Reported measurements

compound & method & quadrupole splitting [mm/s] \\
\hline
Ca0.5La0.5FeO2.618 (powder, perovskite, octahedral Fe3+, S=5/2, 48.85 T component, negative sign, for Fe) & experiment & 0.09 \\
FeTiO3 (ilmenite, Fe2+, natural ilmenite in ore, for Fe) & experiment & 0.66 \\
Sm2BaZnO5 (Pnma, powder, 57Fe-doped, Fe probably at Sm site, for Fe, 298 K) & experiment & 1.4 \\
FeNb0.8W0.2O4 (Fe3+ doublet, for Fe, 77 K) & experiment & 0.48 \\
K0.9Na0.1Al1.7Fe0.2Mg0.1AlSi3O10(OH)2 (mica, octahedral Fe2+, 8% of area, for Fe, 298 K) & experiment & 3 \\
TeO2 (for Te) & experiment & 7.1 \\
FeAl2O4 (Fd-3m, hercynite, sintered at 1323 K, for Fe, 295 K) & experiment & 1.6 \\
Fe0.89S (pyrrhotite, octahedral Fe2+, 36% component, magnetically split, for Fe, 285 K) & experiment & 0.59 \\
Ni0.97Fe0.03Te2 (P-3m1, powder, CdI2 type, for Fe, 293 K) & experiment & 0.31 \\
BaFeSi4O10 (gillespite, for Fe) & experiment & 0.51 \\
FeGe (powder, hexagonal, for Fe, 295 K) & experiment & 0.6 \\
Na4Fe(CN)5NO2 (for Fe, 146 K) & experiment & 0.85 \\